Laboratory data

formula	elastic constant C44 (experimental) [GPa]
Al2O3 (300 K)	147
LiH (natural Li isotopes, adiabatic, 298 K)	45
CuZn (beta-brass, 298 K)	82
InSb (F-43m, zincblende, extrapolated to 0 K from 4.2 K, at 10 MHz, 0 K)	31
LiNbO3	60
NaBr (240 K)	10
LiF (Fm-3m, NaCl structure, adiabatic, extrapolated to 0 K, 0 K)	65
InSb (F-43m, sphalerite, extrapolated to 0 K, 0 K)	31